Experimental results

Q: What melting point has been measured for SiH2Br2?
A: -77 °C.